Values from experiment

When Ba2NaNb5O15 (clamped, along a) is measured, the static permittivity is 215.